Task: give the experimental result for ZnCo2O4.
Answer: Curie-Weiss temperature -20 K

Q: What Curie-Weiss temperature has been measured for Cd0.2Co0.85Ti0.05Fe1.9O4 (Fd-3m, spinel)?
A: 748 K.

Q: What Curie-Weiss temperature has been measured for Eu (Im-3m, bcc, polycrystal or directional average)?
A: 100 K.

Task: give the experimental result for Bi1.6Fe0.42Ti2O7 (Fd-3m, pyrochlore, oxygen-deficient, O7-δ).
Answer: Curie-Weiss temperature -40 K

Q: What Curie-Weiss temperature has been measured for Gd2(SO4)3?
A: -0.4 K.

Q: What Curie-Weiss temperature has been measured for Ho2RhSi3 (AlB2-derived hexagonal)?
A: 1 K.

Q: What Curie-Weiss temperature has been measured for Nd (fit above 109 K)?
A: 10 K.

Q: What Curie-Weiss temperature has been measured for CoTiO3 (in the basal plane)?
A: 33 K.

Q: What Curie-Weiss temperature has been measured for Gd2Co3Si5?
A: -17.4 K.

Task: give the experimental result for VCl2 (CdI2 type).
Answer: Curie-Weiss temperature -437 K

Q: What Curie-Weiss temperature has been measured for Ru2MnSn?
A: -120 K.

Q: What Curie-Weiss temperature has been measured for YbMn6Ge6?
A: 449 K.

Task: give the experimental result for Y3Ni13B2.
Answer: Curie-Weiss temperature 79 K

Task: give the experimental result for Ca3Co1.8Bi0.2O6 (R-3c, polycrystal, rhombohedral).
Answer: Curie-Weiss temperature 31 K

Q: What Curie-Weiss temperature has been measured for EuCo2P2?
A: 20 K.

Q: What Curie-Weiss temperature has been measured for K2MnO4?
A: -7 K.

Q: What Curie-Weiss temperature has been measured for NdFe4As12 (Curie-Weiss fit above 150 K)?
A: -35 K.

Q: What Curie-Weiss temperature has been measured for TmNi2B2C (powder, 200 to 300 K)?
A: -11.6 K.

Q: What Curie-Weiss temperature has been measured for NiCl2 (CdCl2 type)?
A: 68.2 K.

Task: give the experimental result for Pr2(SO4)3 (fit 65-370 K).
Answer: Curie-Weiss temperature -44 K

Q: What Curie-Weiss temperature has been measured for TmBa2Cu3O6.07 (tetragonal, vacuum annealed, oxygen-deficient)?
A: -38 K.

Q: What Curie-Weiss temperature has been measured for AlDyNi (P-62m, polycrystal, Fe2P type)?
A: 30 K.

Task: give the experimental result for MgNi1.6Zn0.4 (P63/mmc, MgNi2 type, from interpolated susceptibility data, 81-293 K, no diamagnetic correction).
Answer: Curie-Weiss temperature -197 K

Q: What Curie-Weiss temperature has been measured for GdAl1.9Ni0.1?
A: 184 K.

Q: What Curie-Weiss temperature has been measured for BaFe4Sb12 (Im-3, filled skutterudite)?
A: 31 K.

Task: give the experimental result for (Rh0.2Pd0.8)0.99Fe0.01 (Fm-3m, fcc, modified Curie-Weiss fit, moment scaled with matrix susceptibility).
Answer: Curie-Weiss temperature 14 K

Q: What Curie-Weiss temperature has been measured for Mn2W(CN)8(H2O)8 (Curie-Weiss fit above 2 K)?
A: -5.143 K.

Q: What Curie-Weiss temperature has been measured for Ho0.44Au0.56 (amorphous)?
A: 24 K.

Task: give the experimental result for ReCl5 (fit over 90-290 K).
Answer: Curie-Weiss temperature -265 K

Task: give the experimental result for RbCoF3 (Pm-3m).
Answer: Curie-Weiss temperature -180 K

Task: give the experimental result for (V0.5Ru0.5)0.99Fe0.01 (tetragonal, 1% Fe dissolved in the alloy, Curie-Weiss fit after subtracting host susceptibility).
Answer: Curie-Weiss temperature -2 K

Task: give the experimental result for GdRh2Si2.
Answer: Curie-Weiss temperature -2.5 K